[lab-measured] Ag3Hg2 (Cmcm, paraschachnerite, calculated from X-ray cell): density = 12.98 g/cm³
[lab-measured] Nb2C: density = 7.8 g/cm³
[lab-measured] MgAl2O4 (Fd-3m, spinel, natural spinel, 488 K): density = 3.561 g/cm³
[lab-measured] Ca2.93Al1.97(OH)9.44(SiO4)0.64 (Ia-3d, katoite, X-ray density): density = 2.73 g/cm³
[lab-measured] Ti3P: density = 4.624 g/cm³
[lab-measured] Ba6Ge25 (X-ray density from lattice parameters): density = 5.68 g/cm³
[lab-measured] K2GaSb2 (orthorhombic, calculated from X-ray cell): density = 3.64 g/cm³
[lab-measured] Ir (fcc, 293 K): density = 22.4 g/cm³
[lab-measured] PbCO3 (cerussite, specific gravity): density = 6.6 g/cm³
[lab-measured] CsHg (KHg type, triclinic): density = 5.91 g/cm³
[lab-measured] Sb2Te3 (R-3m, tetradymite structure, from X-ray cell): density = 6.51 g/cm³
[lab-measured] CuGa2O4 (Fd-3m, spinel): density = 6.17 g/cm³